In the laboratory, Cs2Mn(V(CN)6) shows a Curie temperature of 125 K.
In the laboratory, Er (conical ferromagnet to antiphase-domain antiferromagnetic order) shows a Curie temperature of 19.5 K.
In the laboratory, Cr3As2 (tetragonal) shows a Curie temperature of 213 K.
According to lab measurements, La0.88Sr0.12MnO3 has a Curie temperature of 172 K.
According to lab measurements, Fe65Ni35 (crystalline Invar alloy) has a Curie temperature of 495 K.
In the laboratory, Mg0.25Mn1.75Sn0.875Ge0.125O4 (Fd-3m, spinel, in a field of 77 kOe) shows a Curie temperature of 49 K.
In the laboratory, SmFe4P12 (filled skutterudite) shows a Curie temperature of 1.5 K.
According to lab measurements, Gd2.73S4 has a Curie temperature of 28 K.
According to lab measurements, La0.7Sr0.25Bi0.05MnO3 has a Curie temperature of 342 K.
In the laboratory, GdIr2 (Fd-3m, MgCu2 type) shows a Curie temperature of 88 K.
According to lab measurements, Co (approximate value) has a Curie temperature of 1400 K.
In the laboratory, MnP shows a Curie temperature of 291.5 K.
According to lab measurements, Fe(ReO4)2 (P-3m1) has a Curie temperature of 8.5 K.
In the laboratory, Tb(OH)3 shows a Curie temperature of 3.71 K.
According to lab measurements, Fe3O4 has a Curie temperature of 848 K.
In the laboratory, CoMn2O4 (tetragonal spinel (c/a > 1)) shows a Curie temperature of 85 K.
According to lab measurements, Pr0.65Sr0.15Ca0.2MnO3 (Pnma, polycrystal, orthorhombic perovskite, in 0.05 T) has a Curie temperature of 201 K.
According to lab measurements, Cd0.86Cu0.14Cr2Se4 (in 0.9 kOe field, extrapolated from steepest part of magnetization curve) has a Curie temperature of 132 K.
In the laboratory, GdNi1.65Cu0.35 (Fd-3m, C15) shows a Curie temperature of 105 K.
In the laboratory, Co1.8Fe0.4Ti0.8O4 shows a Curie temperature of 200 K.
According to lab measurements, La0.5Sr0.5Mn0.8Cr0.2O3 has a Curie temperature of 251 K.
According to lab measurements, La0.7Sr0.3MnO3 (bulk) has a Curie temperature of 367 K.
In the laboratory, La0.5Pr0.2Sr0.3Mn0.9Ti0.1O3 shows a Curie temperature of 123 K.
According to lab measurements, Fe0.9Al0.1BO3 has a Curie temperature of 317 K.
In the laboratory, Gd0.6Y0.4 (P63/mmc, hcp, transition from antiferromagnetic phase) shows a Curie temperature of 96 K.
In the laboratory, Sm0.35Pr0.15Sr0.5MnO3 (film, tensile strained film on SrTiO3) shows a Curie temperature of 120 K.
According to lab measurements, Fe0.069Pt0.931 has a Curie temperature of 112 K.
In the laboratory, La0.835Na0.165MnO3 (perovskite) shows a Curie temperature of 342 K.
According to lab measurements, YMnO3 (film, hexagonal, ferromagnetic phase in highly compressively strained regions with apical oxygen vacancies, film on Al2O3, from Curie-Weiss fit) has a Curie temperature of 43 K.
In the laboratory, Th6Mn23H30 shows a Curie temperature of 329 K.
In the laboratory, La0.85Ba0.15Fe0.08Mn0.92O3 (perovskite, at 0.05 T) shows a Curie temperature of 192 K.
In the laboratory, Gd (α) shows a Curie temperature of 290 K.